Reported measurements

When Ru (P63/mmc, hcp, 298 K) is measured, the resistivity is 7.427 μΩ cm.

When Er (hcp, approximate value) is measured, the resistivity is 86 μΩ cm.

Researchers measured Os (P63/mmc, hcp, 298 K) and found that its resistivity is 9.66 μΩ cm.

When Sm (rhombohedral) is measured, the resistivity is 92 μΩ cm.

When W (1800 K) is measured, the resistivity is 50 μΩ cm.

Researchers measured WSi2 (tetragonal) and found that its resistivity is 12.5 μΩ cm.

Researchers measured Cu3As (approximate, intermediate phase at 25 at.% As, 298 K) and found that its resistivity is 60 μΩ cm.

Researchers measured C (graphite, in the basal plane) and found that its resistivity is 43.5 μΩ cm.

When Al (fcc, 273 K) is measured, the resistivity is 2.417 μΩ cm.

When K3C60 (film, thick film, minimum against alkali doping, 298 K) is measured, the resistivity is 3100 μΩ cm.

Researchers measured Fe (electrical conductivity, purest iron annealed in hydrogen) and found that its resistivity is 10 μΩ cm.

Researchers measured NbB (ceramic, orthorhombic) and found that its resistivity is 32 μΩ cm.